composition & method & activation energy of diffusion [kcal/mol] \\
\hline
Fe (γ, for C) & experiment & 32.4 \\
Cu (infinite dilution, for Au) & experiment & 49.7 \\
Fe0.85S (P63/mmc, NiAs type, for Fe, in the basal plane, 623 to 970 K) & experiment & 22.4 \\
Cu (for Ru, 1221 to 1335 K) & experiment & 61.5 \\
Zr (Im-3m, polycrystal, β, second of two Arrhenius terms listed, for Mo, 1173 to 1908 K) & experiment & 68.55 \\
Mo (Im-3m, bcc, for Mo) & experiment & 104.5 \\
UO2 (polycrystal, for Pa, 1473 to 1773 K) & experiment & 107.6 \\
Ti (α, for N, 773 to 1098 K) & experiment & 45.2 \\
Fe0.706Ni0.247V0.047 (for Fe, 1273 to 1473 K) & experiment & 48 \\
Y (for Y, in the basal plane, 1173 to 1573 K) & experiment & 67.1 \\
Pr (polycrystal, β, for Ag, 1073 to 1173 K) & experiment & 21.5 \\
Fe (1.1 wt% C, for C, 1173 to 1523 K) & experiment & 36.6 \\
KAlSi3O8 (C2/m, orthoclase, natural Or94 grains, cylindrical diffusion model, for Ar, along ac plane, 773 to 1073 K) & experiment & 43.1 \\
Zr0.48Nb0.52C0.8 (for Nb, 2500 to 3100 K) & experiment & 153 \\
UO2.004 (for O, 723 to 873 K) & experiment & 29.7 \\
Th (polycrystal, β, for Ta, 1643 to 1938 K) & experiment & 50.3 \\